Values from experiment

Fe (for Cu) | experimental | diffusion prefactor D0 3 cm²/s
Fe0.9896Mn0.0104 (polycrystal, for Mn, 983 to 1573 K) | experimental | diffusion prefactor D0 0.055 cm²/s
U (Cmcm, alpha, for H, 663 to 903 K) | experimental | diffusion prefactor D0 0.019 cm²/s
Na (bcc, monovacancy term of two-exponential fit, for Na) | experimental | diffusion prefactor D0 0.004 cm²/s
Fe (γ, interstitial, for H) | experimental | diffusion prefactor D0 0.017 cm²/s
Zr (P63/mmc, α (hcp), for T) | experimental | diffusion prefactor D0 0.0015 cm²/s
Ti (polycrystal, β, first (high-Q) term of two-exponential fit, for P, 1218 to 1873 K) | experimental | diffusion prefactor D0 5 cm²/s
Ag (for Sb, 923 to 1223 K) | experimental | diffusion prefactor D0 0.29 cm²/s
Fe (Fm-3m, polycrystal, γ, for Hf, 1383 to 1633 K) | experimental | diffusion prefactor D0 3600 cm²/s
Si (for Tl) | experimental | diffusion prefactor D0 16 cm²/s
Cu0.96Al0.04 (for Al, 973 to 1173 K) | experimental | diffusion prefactor D0 0.018 cm²/s
Mo (for C, 1773 to 2273 K) | experimental | diffusion prefactor D0 0.034 cm²/s
GaP (F-43m, zinc blende, diffusion from gaseous phase, for Zn, 973 to 1573 K) | experimental | diffusion prefactor D0 1 cm²/s
Ag (for S, 877 to 1025 K) | experimental | diffusion prefactor D0 0.0023 cm²/s
U (γ, for H, 1023 to 1273 K) | experimental | diffusion prefactor D0 0.0015 cm²/s
Al0.99Mg0.01 (interdiffusion, for Mg, 690 to 818 K) | experimental | diffusion prefactor D0 0.49 cm²/s
Ni (dilute solute, for Ti) | experimental | diffusion prefactor D0 0.86 cm²/s
Fe (α, for N) | experimental | diffusion prefactor D0 0.007 cm²/s
Nb0.2V0.8 (interdiffusion, smoothed against composition, for Nb-V, 1678 to 2023 K) | experimental | diffusion prefactor D0 0.033 cm²/s
Li2SO4 (face-centred cubic, for K, 863 to 1093 K) | experimental | diffusion prefactor D0 0.00018 cm²/s
Ag0.987Pb0.013 (for Pb, 978 to 1048 K) | experimental | diffusion prefactor D0 0.46 cm²/s
W (for S, along [110], 2173 to 2473 K) | experimental | diffusion prefactor D0 2.17e-05 cm²/s
GaAs (pairs with Q/R = 17400 K, for Ag, 773 to 1373 K) | experimental | diffusion prefactor D0 0.0025 cm²/s
Fe (Im-3m, ferrite (bcc), for V) | experimental | diffusion prefactor D0 0.61 cm²/s
Fe (Fm-3m, polycrystal, γ, for Cu, 1378 to 1483 K) | experimental | diffusion prefactor D0 4.2 cm²/s
Cu2S (for Ag) | experimental | diffusion prefactor D0 0.00033 cm²/s
NiO (in air, for Ni, 1273 to 1743 K) | experimental | diffusion prefactor D0 0.0018 cm²/s
Nb (bcc, for N) | experimental | diffusion prefactor D0 0.0086 cm²/s
KBr (for Cu, 543 to 673 K) | experimental | diffusion prefactor D0 0.001 cm²/s
Pr (Im-3m, polycrystal, bcc, for Cu, 1086 to 1187 K) | experimental | diffusion prefactor D0 0.057 cm²/s
Tl (Im-3m, bcc, for Au) | experimental | diffusion prefactor D0 0.00052 cm²/s
Al (self-diffusion, for Al) | experimental | diffusion prefactor D0 0.035 cm²/s